| Crystal | Eg (eV) |
|---|---|
| Ag₃CuS₂ | 1.05 |
| K₂Ag₂SnS₄ | 2.66 |